Experimental results

- Ag (film, thin film after annealing at 350 C): resistivity (lab-measured) 1.8 μΩ cm
- Mo (Im-3m, bcc, 273 K): resistivity (lab-measured) 5.2 μΩ cm
- Pu (Fddd, gamma, face-centered orthorhombic, high-temperature phase, not at room temperature): resistivity (lab-measured) 110 μΩ cm
- Zr (600 K): resistivity (lab-measured) 91.5 μΩ cm
- Fe0.942Si0.058 (silicon steel, 3 wt% Si): resistivity (lab-measured) 45 μΩ cm
- Au0.96Zn0.04 (disordered solid solution): resistivity (lab-measured) 5.72 μΩ cm
- TiC (ceramic, sample density 4.77 g/cm3, 19.3 wt% C, 787 K): resistivity (lab-measured) 83.2 μΩ cm
- As (polycrystal, 78.2 K): resistivity (lab-measured) 5.5 μΩ cm
- Ni0.719Cr0.215Al0.041Fe0.020Mn0.005 (annealed 400 C 1 h, nominal composition converted from wt%): resistivity (lab-measured) 120.7 μΩ cm
- Fe0.362Co0.638: resistivity (lab-measured) 8 μΩ cm
- Zn (P63/mmc, hcp, along c): resistivity (lab-measured) 5.58 μΩ cm
- Nb0.1W0.9 (arc-cast): resistivity (lab-measured) 22 μΩ cm
- Mo (1200 K): resistivity (lab-measured) 30 μΩ cm
- Fe8Ni70Mo4B17Si (amorphous, melt-spun ribbon): resistivity (lab-measured) 170 μΩ cm
- Cu0.99Au0.01 (1 at.% impurity dissolved in Cu): resistivity (lab-measured) 2.5 μΩ cm
- YbNi4P2 (Bridgman-grown, Kondo lattice, in the basal plane, 300 K): resistivity (lab-measured) 160 μΩ cm